Values from experiment

SrTiO3 (perovskite, adiabatic) by measurement -> pressure derivative of the bulk modulus 5.7
Tc by measurement -> pressure derivative of the bulk modulus 5.7
Re by measurement -> pressure derivative of the bulk modulus 5.4
TiO2 (P42/mnm, rutile, isothermal, Murnaghan-Birch fit, 298 K) by measurement -> pressure derivative of the bulk modulus 6.9
NaCl (halite) by measurement -> pressure derivative of the bulk modulus 4.9
CuGaS2 (gallite, isothermal) by measurement -> pressure derivative of the bulk modulus 6.5
NaCl (300 K) by measurement -> pressure derivative of the bulk modulus 5.4
CsI (Pm-3m, CsCl structure, from equation-of-state fit) by measurement -> pressure derivative of the bulk modulus 5.9